Experimental results

As measured, Nb4AlC3 (413 MAX phase, along c) is found to have a Young's modulus of 353 GPa.
Pt0.552Rh0.448 (30 wt% Rh, 1073 K) was studied experimentally, and its Young's modulus equals 222.1 GPa.
As measured, AlB12 is found to have a Young's modulus of 430 GPa.
MoS2 (monolayer, effective modulus of suspended monolayer, in the basal plane) was studied experimentally, and its Young's modulus equals 270 GPa.
Al2O3 (ceramic, 1273 K) was studied experimentally, and its Young's modulus equals 320 GPa.
As measured, Ti (commercially pure) is found to have a Young's modulus of 110 GPa.
Si3N4 (ceramic, hot-pressed, typical grade) was studied experimentally, and its Young's modulus equals 290 GPa.
As measured, CdGeAs2 is found to have a Young's modulus of 76.2 GPa.
As measured, Cu is found to have a Young's modulus of 129.45 GPa.
W (1273 K) was studied experimentally, and its Young's modulus equals 368 GPa.
Ti (bulk material) was studied experimentally, and its Young's modulus equals 110 GPa.
As measured, SiC (ceramic, hot-pressed with sintering additives) is found to have a Young's modulus of 451 GPa.
W (fibre, 10 um diameter, along its axis) was studied experimentally, and its Young's modulus equals 404.7 GPa.
As measured, C (Fd-3m, diamond, 298 K) is found to have a Young's modulus of 1120 GPa.
As measured, Ta (bcc) is found to have a Young's modulus of 179 GPa.
As measured, Cu (film, electroplated) is found to have a Young's modulus of 105.5 GPa.